Experimental results

Researchers measured Rb (enthalpy of atomization at 298.15 K, 298 K) and found that its cohesive energy is 20 kcal/mol.
When Eu (enthalpy of sublimation at 298 K, 298 K) is measured, the cohesive energy is 42 kcal/mol.
When Pr (heat of vaporization at 0 K) is measured, the cohesive energy is 85 kcal/mol.
Researchers measured PbS and found that its cohesive energy is 137 kcal/mol.
Researchers measured Te (heat of atomization at 300 K or melting point, whichever lower) and found that its cohesive energy is 46 kcal/mol.
Researchers measured Ar (Fm-3m, fcc) and found that its cohesive energy is 1.9 kcal/mol.
When Ba (enthalpy of formation of gaseous atoms, 298 K) is measured, the cohesive energy is 42 kcal/mol.
When Nb (standard enthalpy of sublimation at 298 K, 298.15 K) is measured, the cohesive energy is 172 kcal/mol.
When Sn (white tin, enthalpy of atomization at 298 K, 298 K) is measured, the cohesive energy is 72 kcal/mol.
Researchers measured Nd (enthalpy of sublimation at 298 K, 298 K) and found that its cohesive energy is 78 kcal/mol.
Researchers measured Be (heat of sublimation at 25 C, 298 K) and found that its cohesive energy is 78 kcal/mol.
When Hg (solid) is measured, the cohesive energy is 15 kcal/mol.
Researchers measured Li (heat of atomization at 25 C, 298 K) and found that its cohesive energy is 37 kcal/mol.
Researchers measured Fe (Im-3m, α, A2, heat of sublimation at 298 K, 298 K) and found that its cohesive energy is 99 kcal/mol.
When Ar (solid, to monatomic vapour at the melting point) is measured, the cohesive energy is 1.8 kcal/mol.
Researchers measured TiB (298 K) and found that its cohesive energy is 279 kcal/mol.
Researchers measured Cs (sublimation enthalpy at 298 K, 298 K) and found that its cohesive energy is 19 kcal/mol.
When NdS is measured, the cohesive energy is 255 kcal/mol.
Researchers measured Ho (heat of sublimation at 298 K, 298 K) and found that its cohesive energy is 72 kcal/mol.
When Sr (298 K) is measured, the cohesive energy is 40 kcal/mol.
Researchers measured Au (heat of sublimation at 0 K, 0 K) and found that its cohesive energy is 91 kcal/mol.
Researchers measured Co (enthalpy of atomisation at 298 K, 298 K) and found that its cohesive energy is 102 kcal/mol.
When Pu (standard enthalpy of sublimation at 298 K, 298.15 K) is measured, the cohesive energy is 82 kcal/mol.
When Nd (heat of formation of gaseous atoms) is measured, the cohesive energy is 77 kcal/mol.
When Mg (P63/mmc, hcp, enthalpy of atomization at 298 K, 298 K) is measured, the cohesive energy is 35 kcal/mol.
Researchers measured Pb (enthalpy of sublimation) and found that its cohesive energy is 46 kcal/mol.
Researchers measured Ni (Fm-3m, fcc, heat of sublimation) and found that its cohesive energy is 103 kcal/mol.
When Sn (heat of atomization from standard state, 298 K) is measured, the cohesive energy is 72 kcal/mol.
When C (Fd-3m, diamond, heat of sublimation) is measured, the cohesive energy is 172 kcal/mol.
Researchers measured Sb (enthalpy of atomization) and found that its cohesive energy is 63 kcal/mol.
When HfN is measured, the cohesive energy is 371 kcal/mol.
Researchers measured Cd (γ, enthalpy of formation of atomic gas at 0 K, 0 K) and found that its cohesive energy is 27 kcal/mol.